Laboratory data

composition & method & cohesive energy [eV per atom] \\
\hline
Ta2O5 (rhombic, 0 K) & experiment & 7.1745 \\
Ca & experiment & 1.8 \\
Sr (heat of sublimation at 298 K, 298 K) & experiment & 1.7 \\
N (cubic) & experiment & 4.92 \\